Values from experiment

formula, source, melting point [K]
W (cubic), experimental, 3660
Tc2O7, experimental, 392.7
"LiAlO2 (P41212, γ)", experimental, 1973
W, experimental, 3642
Cr3B4, experimental, 2343
As4S4 (monoclinic), experimental, 593.15
"ZnSe (F-43m, sphalerite)", experimental, 1790
Be (metal fibre), experimental, 1553